Laboratory data

compound, source, defect level above the valence band [eV]
"Si (donor, approximate value, for Au)", lab-measured, 0.4
"Si (double donor (+/++), interstitial, for Ti)", lab-measured, 0.27
"GaAs (acceptor, on As site, for Si)", lab-measured, 0.03
"Cd0.5Hg0.5Se (Fe2+ level, approximate, Fe content up to 15%, for Fe)", lab-measured, 0.5
"Ge (acceptor, singly charged A-, for Ni)", lab-measured, 0.22
"Si (0/+ charge transition, for Si vacancy)", lab-measured, 0.05
"CdTe (acceptor, approximate, for Al-Cd vacancy complex)", lab-measured, 0.17
"GaP (acceptor, approximate, for Mn)", lab-measured, 0.4